Values from experiment

## C (diamond, type IIa)
Measured results
thermal conductivity: 22 W/(cm K)